Measured properties

In the laboratory, TiO2 (I41/amd, at 589 nm, anatase, single listed value) shows a refractive index of 2.6.

In the laboratory, NaGaGe3O8 (at 589 nm, feldspar, greatest principal value) shows a refractive index of 1.654.